Experimental results

Ni3Al (300 K) | measured | resistivity 32.59 μΩ cm
Cr (bcc, annealed, electrodeposited, 293 K) | measured | resistivity 13 μΩ cm